Experimental results

According to lab measurements, PrBi (Fm-3m, NaCl type (B1), for Pr-Bi) has a bond length of 3.22 Å.
In the laboratory, Tb (P63/mmc, hcp, for Tb-Tb, 298 K) shows a bond length of 3.52 Å.
According to lab measurements, SiO2 (amorphous, vitreous, first maximum of radial distribution, for Si-O) has a bond length of 1.58 Å.
In the laboratory, HoCoSi2 (Cmcm, CeNiSi2 type, Si1-Si1 bond, for Si-Si) shows a bond length of 2.366 Å.